Laboratory data

Ni (fcc, for H, 670 to 1270 K) by measurement -> diffusion prefactor D0 0.007 cm²/s
Cu (fcc, self-diffusion, for Cu) by measurement -> diffusion prefactor D0 0.16 cm²/s
Ti (polycrystal, β, high-energy term of two-exponential fit, for Mo, 1173 to 1923 K) by measurement -> diffusion prefactor D0 3.6 cm²/s
Si (negative-vacancy component, scales with n/ni, for As) by measurement -> diffusion prefactor D0 12 cm²/s
RbBr (vacancies plus vacancy pairs, for Br, 873 to 948 K) by measurement -> diffusion prefactor D0 32 cm²/s
Ti (P63/mmc, α (hcp), implanted solute, for Al, 948 to 1073 K) by measurement -> diffusion prefactor D0 140 cm²/s
Cr (Im-3m, bcc, lattice self-diffusion, for Cr) by measurement -> diffusion prefactor D0 970 cm²/s
AgCl (for Cd) by measurement -> diffusion prefactor D0 4.1 cm²/s
V (Im-3m, bcc, for N) by measurement -> diffusion prefactor D0 0.0092 cm²/s
Fe (Im-3m, bcc, with paramagnetic activation energy 250.6 kJ/mol, for Fe) by measurement -> diffusion prefactor D0 2.8 cm²/s
Tl (Im-3m, bcc, for Tl) by measurement -> diffusion prefactor D0 0.7 cm²/s
Ag (for Ag, 903 to 1213 K) by measurement -> diffusion prefactor D0 0.4 cm²/s
MgO (Fm-3m, rocksalt, doped with 900 ppm Ca, for Cr) by measurement -> diffusion prefactor D0 0.00046 cm²/s
Si (neutral divacancy, p-type Czochralski, for divacancy) by measurement -> diffusion prefactor D0 0.0015 cm²/s
Ti (Im-3m, polycrystal, β, lower-energy term of two listed, for V, 1173 to 1818 K) by measurement -> diffusion prefactor D0 0.00031 cm²/s
Nb0.9Cr0.1 (interdiffusion, for Cr-Nb, 1373 to 1897 K) by measurement -> diffusion prefactor D0 2.7 cm²/s
Au0.5Ni0.5 (polycrystal, for Au) by measurement -> diffusion prefactor D0 0.091 cm²/s
PbS (for S, 773 to 1023 K) by measurement -> diffusion prefactor D0 4.6e-06 cm²/s
PdH0.74 (α', corrected for concentration dependence of chemical potential, for H, 293 to 373 K) by measurement -> diffusion prefactor D0 0.0057 cm²/s
KCl (high temperature, for K) by measurement -> diffusion prefactor D0 16 cm²/s
Ti (alpha, for Mn, in the basal plane, 878 to 1135 K) by measurement -> diffusion prefactor D0 0.6 cm²/s
Co (β, for Co, 1320 to 1584 K) by measurement -> diffusion prefactor D0 1.7 cm²/s
Ag0.9584Cu0.0416 (polycrystal, for Ag, 973 to 1163 K) by measurement -> diffusion prefactor D0 1.8 cm²/s
Ti (β (bcc), for Be, 1188 to 1573 K) by measurement -> diffusion prefactor D0 0.8 cm²/s